Measured properties

Task: give the experimental result for CaP2O6 (at 589 nm, greatest principal value).
Answer: refractive index 1.6

Q: What refractive index has been measured for K4Th(SO4)4(H2O)2 (middle principal value)?
A: 1.5.

Q: What refractive index has been measured for Na4P2O6(H2O)10 (at 589 nm, least principal value)?
A: 1.5.

Task: give the experimental result for AlO(OH) (Pnma, at 589 nm, diaspore, greatest principal value).
Answer: refractive index 1.8

Task: give the experimental result for Er2GeO5.
Answer: refractive index 1.9

Task: give the experimental result for CaZn2Si2O7(H2O) (Ama2, at 589 nm, junitoite, least principal value).
Answer: refractive index 1.7

Task: give the experimental result for LiTaO3 (at 900 nm, along c, 293 K).
Answer: refractive index 2.1

Task: give the experimental result for CaTiSiO5 (titanite, green light, least principal value).
Answer: refractive index 1.9

Task: give the experimental result for Al3(PO4)2(OH)3(H2O)5 (at 589 nm, wavellite, single value).
Answer: refractive index 1.5

Q: What refractive index has been measured for CaCl2(H2O)6 (P321, at 589 nm, antarcticite, in the basal plane)?
A: 1.6.

Q: What refractive index has been measured for BaBe(PO4)F (P1, at 589 nm, babefphite, greatest principal value)?
A: 1.6.

Task: give the experimental result for CaMg(CO3)2 (R-3, at 589 nm, dolomite, greatest principal value).
Answer: refractive index 1.7

Task: give the experimental result for Cu (at 440 nm).
Answer: refractive index 1.1

Task: give the experimental result for MgCs2(SO4)2(H2O)6 (at 589 nm, least principal value, 298 K).
Answer: refractive index 1.5

Task: give the experimental result for BiNi2OH(AsO4)2(H2O) (at 589 nm, greatest principal value).
Answer: refractive index 2

Q: What refractive index has been measured for Mg2SiO4 (at 589 nm, forsterite, synthetic, cobalt-doped, greatest principal value)?
A: 1.7.

Q: What refractive index has been measured for Mn4Al2(OH)12CO3(H2O)3 (at 589 nm, least principal value)?
A: 1.5.

Task: give the experimental result for Bi4Si3O12 (I-43d, at 633 nm, laser crystal doped with about 1% Nd).
Answer: refractive index 2

Task: give the experimental result for MgFe(SO4)2(OH)(H2O)7 (at 589 nm, botryogen, least principal value).
Answer: refractive index 1.5

Task: give the experimental result for Be2(PO4)(OH)(H2O)4 (at 589 nm, moraesite, single value).
Answer: refractive index 1.5

Q: What refractive index has been measured for CuI (F-43m, at 532 nm, zincblende)?
A: 2.4.

Q: What refractive index has been measured for Cr2O3 (at 589 nm, in the basal plane)?
A: 2.5.

Task: give the experimental result for BaHAsO4(H2O) (at 589 nm, single value listed).
Answer: refractive index 1.6

Task: give the experimental result for YAlO3 (orthorhombic perovskite, Nd-doped, along c).
Answer: refractive index 1.9

Q: What refractive index has been measured for NaBePO4 (at 589 nm, beryllonite, middle principal value)?
A: 1.6.

Q: What refractive index has been measured for Mg3BO3F3 (at 589 nm, least principal value)?
A: 1.5.

Task: give the experimental result for InSb (at 5500 nm, coarsely rounded value).
Answer: refractive index 4

Q: What refractive index has been measured for Pb2SO4F2 (at 589 nm, greatest principal value)?
A: 1.9.

Q: What refractive index has been measured for ZrO2 (P21/c, at 550 nm, baddeleyite, mean index)?
A: 2.2.

Q: What refractive index has been measured for GaP (at 71800 nm)?
A: 3.4.

Q: What refractive index has been measured for Al2SiO4F2 (at 486.1 nm, topaz, greatest principal value)?
A: 1.6.

Task: give the experimental result for CsI (at 589 nm, 293 K).
Answer: refractive index 1.8